{"formula": "PdSe (P42/mbc)", "source": "lab-measured", "unit cell": "a = 11.565 Å, c = 6.998 Å"}
{"formula": "Pb0.884Cd0.116Te (powder, smoothed fit to measured a(T), 150 K)", "source": "lab-measured", "unit cell": "a = 6.392 Å"}
{"formula": "SrCoO2.5 (brownmillerite (orthorhombic))", "source": "lab-measured", "unit cell": "a = 5.456 Å, b = 15.664 Å, c = 5.556 Å"}
{"formula": "EuB6", "source": "lab-measured", "unit cell": "a = 4.185 Å"}
{"formula": "Eu0.48Al2.703Si9.227O1.178N14.701 (trigonal)", "source": "lab-measured", "unit cell": "a = 7.787 Å, c = 5.659 Å"}
{"formula": "La2Co14BH3.8 (P42/mnm, tetragonal, 298 K)", "source": "lab-measured", "unit cell": "a = 8.86 Å, c = 12.19 Å"}
{"formula": "Ti2Pd (I4/mmm, MoSi2 type)", "source": "lab-measured", "unit cell": "a = 3.095 Å"}
{"formula": "Nd2Zr2O7 (Fd-3m, pyrochlore)", "source": "lab-measured", "unit cell": "a = 10.648 Å"}
{"formula": "(NH4)2Ni(SO4)2(H2O)6 (Tutton salt)", "source": "lab-measured", "unit cell": "a = 9.26 Å, b = 12.54 Å, c = 6.24 Å"}
{"formula": "Pr3Co3Ga (W3CoB3 type)", "source": "lab-measured", "unit cell": "a = 4.221 Å, b = 10.27 Å, c = 13.34 Å"}
{"formula": "NbN", "source": "lab-measured", "unit cell": "a = 4.388 Å"}
{"formula": "MgFe2O4 (Fd-3m, spinel, 298 K)", "source": "lab-measured", "unit cell": "a = 8.391 Å"}
{"formula": "Ge2Sb2Te5 (film, fcc, metastable fcc phase, annealed at 130°C or higher)", "source": "lab-measured", "unit cell": "a = 6.02 Å"}
{"formula": "AuLu (Pm-3m, CsCl type, 298 K)", "source": "lab-measured", "unit cell": "a = 3.495 Å"}
{"formula": "Pb2As2S5 (dufrenoysite)", "source": "lab-measured", "unit cell": "a = 8.41 Å, b = 25.85 Å, c = 7.88 Å"}
{"formula": "AgAlS2 (I-42d, chalcopyrite, 298 K)", "source": "lab-measured", "unit cell": "a = 5.707 Å, c = 10.28 Å"}
{"formula": "W2C (P-31m, powder, ε-Fe2N type, sintered at 1920 K, composition about WC0.43-0.45)", "source": "lab-measured", "unit cell": "a = 5.185 Å, c = 4.723 Å"}
{"formula": "IrAsSe (pyrite type, 298 K)", "source": "lab-measured", "unit cell": "a = 5.94 Å"}
{"formula": "ErMn2 (P63/mmc, powder, MgZn2 type)", "source": "lab-measured", "unit cell": "a = 5.281 Å, c = 8.621 Å"}
{"formula": "MnNbOF5(H2O)4 (powder, orthorhombic)", "source": "lab-measured", "unit cell": "a = 7.62 Å, b = 9.28 Å, c = 10.69 Å"}
{"formula": "Ag2ZnGeS4 (I-42m, powder, Cu2FeSnS4 type)", "source": "lab-measured", "unit cell": "a = 5.746 Å, c = 10.332 Å"}
{"formula": "Pb5Sb4S11 (β, orthorhombic, axis setting with b near 404 pm)", "source": "lab-measured", "unit cell": "a = 23.53 Å, b = 4.038 Å, c = 21.273 Å"}
{"formula": "ReSi1.75 (triclinic, distorted C11b)", "source": "lab-measured", "unit cell": "a = 3.139 Å, b = 3.121 Å, c = 7.67 Å"}
{"formula": "TlI (orthorhombic (B33), 298 K)", "source": "lab-measured", "unit cell": "a = 5.251 Å, b = 12.92 Å, c = 4.582 Å"}